When Al (fcc, 298 K) is measured, the Young's modulus is 69 GPa. Researchers measured Au (Fm-3m, fcc, guide value, depends on purity and microstructure) and found that its Young's modulus is 74.5 GPa. Researchers measured Cd3As2 (polycrystal) and found that its Young's modulus is 49 GPa. When CeIrIn5 (derived from measured elastic moduli, along c, 295 K) is measured, the Young's modulus is 109 GPa. Researchers measured TiC (ceramic) and found that its Young's modulus is 490 GPa. Researchers measured NbC and found that its Young's modulus is 450 GPa. Researchers measured Ni (293 K) and found that its Young's modulus is 201 GPa. Researchers measured Pd (293 K) and found that its Young's modulus is 118 GPa. When Ti3SiC2 (polycrystal) is measured, the Young's modulus is 330 GPa. Researchers measured Si ((111) face, 298 K) and found that its Young's modulus is 190 GPa. Researchers measured MgF2 and found that its Young's modulus is 117 GPa. When Ni (commercially pure, 293 K) is measured, the Young's modulus is 207 GPa. Researchers measured BeO (ceramic, 298 K) and found that its Young's modulus is 390 GPa. Researchers measured Dy3NbO7 and found that its Young's modulus is 235 GPa. When Ni (bulk) is measured, the Young's modulus is 207 GPa. Researchers measured Ho and found that its Young's modulus is 68.4 GPa. When Fe (bcc, average) is measured, the Young's modulus is 200 GPa. Researchers measured SiO2 (P6422, β-quartz, isotropic aggregate average from single-crystal elastic constants, 873 K) and found that its Young's modulus is 99.76 GPa. Researchers measured SiC (ceramic, hot-pressed commercial grade NC 203, measured density 3.31 g/cm3, 298 K) and found that its Young's modulus is 443 GPa. When Au (Fm-3m, fcc, along [111]) is measured, the Young's modulus is 110 GPa. When MgO (ceramic, rough typical value) is measured, the Young's modulus is 270 GPa. When Ni (polycrystal, electrodeposited at 40 mA/cm2, sulfamate bath, in-plane tension) is measured, the Young's modulus is 155 GPa. Researchers measured Cu (polycrystal, electrodeposited, acid sulfate bath without additives, coarse columnar) and found that its Young's modulus is 98.067 GPa. Researchers measured Ag (polycrystal, random orientation) and found that its Young's modulus is 78.45 GPa. When Be (polycrystal, commercial wire) is measured, the Young's modulus is 300 GPa. Researchers measured Si (polycrystal, microscale structure) and found that its Young's modulus is 160 GPa. Researchers measured BeO (hexagonal) and found that its Young's modulus is 380 GPa. Researchers measured Au (annealed, 293 K) and found that its Young's modulus is 78 GPa. Researchers measured TiB2 (ceramic, hot-pressed) and found that its Young's modulus is 550 GPa. When AlN (amorphous, film, sputtered) is measured, the Young's modulus is 133 GPa. Researchers measured Si (Fd-3m, diamond, along [111]) and found that its Young's modulus is 180 GPa. Researchers measured Cu (soft) and found that its Young's modulus is 130 GPa.